[measured] SiC (P63mc, film, (0001) face, 4H, n-type epilayer, as-grown surface, approximate, with Ni): Schottky barrier for electrons = 1.6 eV
[measured] Si ((100) face, n-type, no intentional heat treatment, interface may contain Pd2Si, with Pd): Schottky barrier for electrons = 0.71 eV
[measured] Hg0.3Cd0.7Te ((111) face, I:KI:HBr etched surface, with Au): Schottky barrier for electrons = 0.893 eV
[measured] CdTe (with Pt, 300 K): Schottky barrier for electrons = 0.76 eV
[measured] Si (film, n-type, recrystallized film, with TiSi2): Schottky barrier for electrons = 0.6 eV
[measured] SiC (P63mc, (000-1) face, 6H, n-type, C-face, as-deposited contact, with MoSi2): Schottky barrier for electrons = 1 eV
[measured] SiC (P63mc, (0001) face, 4H, n-type, ideality 1.02, with Au): Schottky barrier for electrons = 1.73 eV
[measured] Al0.48In0.52As (2.4e+16 carriers per cm³, n-type, with Pt): Schottky barrier for electrons = 0.775 eV
[measured] Si (typical value, n-type, with Au): Schottky barrier for electrons = 0.8 eV
[measured] Si ((111) face, type-A interface, laterally homogeneous, with NiSi2): Schottky barrier for electrons = 0.66 eV
[measured] Si0.79Ge0.2C0.01 (film, 1e+18 carriers per cm³, n-type, furnace-annealed contact, with Pt(Si0.79Ge0.2C0.01)): Schottky barrier for electrons = 0.66 eV
[measured] InSb ((110) face, n-type, atomically clean or etched surface, with Au, 77 K): Schottky barrier for electrons = 0.17 eV